Experimental results

formula, source, unit cell
NiSi (B31), measured, "a = 5.19 Å, b = 3.33 Å, c = 5.628 Å"